Laboratory data

## SiO2 (amorphous, vitreous, 300 K)
Experimental results
linear thermal expansion coefficient: 0.42 10⁻⁶/K

## BeO (ceramic, 99.5% pure, dense ceramic)
Experimental results
linear thermal expansion coefficient: 6 10⁻⁶/K

## GaAs (undoped)
Experimental results
linear thermal expansion coefficient: 5.8 10⁻⁶/K

## TiAl (298 K)
Experimental results
linear thermal expansion coefficient: 10.8 10⁻⁶/K

## BP (600 K)
Experimental results
linear thermal expansion coefficient: 5 10⁻⁶/K

## CaF2 (cubic)
Experimental results
linear thermal expansion coefficient: 19.5 10⁻⁶/K

## Ge (4 K)
Experimental results
linear thermal expansion coefficient: 0.0005 10⁻⁶/K

## Zr (500 K)
Experimental results
linear thermal expansion coefficient: 6.2 10⁻⁶/K

## LiGaO2 (orthorhombic, along b)
Experimental results
linear thermal expansion coefficient: 9 10⁻⁶/K

## Cr2O3 (possibly elevated)
Experimental results
linear thermal expansion coefficient: 7.3 10⁻⁶/K

## Al2O3 (ceramic, 99.5% alumina, bulk density 3.85 g/cm3, 373 to 573 K)
Experimental results
linear thermal expansion coefficient: 7.6 10⁻⁶/K

## Sr (Fm-3m, fcc, 85 K)
Experimental results
linear thermal expansion coefficient: 18.45 10⁻⁶/K

## Cr2O3 (R-3c, corundum, above Néel temperature, along c)
Experimental results
linear thermal expansion coefficient: 5.1 10⁻⁶/K

## La0.18Y1.82O3 (ceramic, cubic, 366 to 1162 K)
Experimental results
linear thermal expansion coefficient: 7.7 10⁻⁶/K

## BP (F-43m, zincblende)
Experimental results
linear thermal expansion coefficient: 3.65 10⁻⁶/K

## Mo2B5 (300 to 1300 K)
Experimental results
linear thermal expansion coefficient: 8.6 10⁻⁶/K

## Al (soft, 273 to 673 K)
Experimental results
linear thermal expansion coefficient: 26.5 10⁻⁶/K

## Sc (hcp)
Experimental results
linear thermal expansion coefficient: 10.2 10⁻⁶/K

## GaSb (600 K)
Experimental results
linear thermal expansion coefficient: 6.4 10⁻⁶/K

## Al2O3 (R-3c, sapphire, along c, 293 to 1273 K)
Experimental results
linear thermal expansion coefficient: 9.03 10⁻⁶/K

## AlN (hexagonal, 298 to 473 K)
Experimental results
linear thermal expansion coefficient: 3.5 10⁻⁶/K

## Pu (γ, 493 to 553 K)
Experimental results
linear thermal expansion coefficient: 35 10⁻⁶/K

## BaTiO3 (ceramic, tetragonal, below Tc)
Experimental results
linear thermal expansion coefficient: 6.5 10⁻⁶/K

## Sc2W3O12 (along b, 10 to 450 K)
Experimental results
linear thermal expansion coefficient: 5.63 10⁻⁶/K